Values from experiment

[measured] NH4F (P63mc, wurtzite (B4), 298 K): heat capacity = 65.3 J/(mol K)
[measured] MoO2 (298 K): heat capacity = 56.02 J/(mol K)
[measured] CdTe (F-43m, zincblende, 300 K): heat capacity = 49.4 J/(mol K)
[measured] Lu (P63/mmc, hcp): heat capacity = 26.56 J/(mol K)
[measured] Cd (γ, 298 K): heat capacity = 25.9 J/(mol K)
[measured] Cu (293 K): heat capacity = 24.82 J/(mol K)
[measured] PuO1.5 (hexagonal, 298 K): heat capacity = 58.5 J/(mol K)
[measured] Sn (moderate temperatures, up to 400 F): heat capacity = 25 J/(mol K)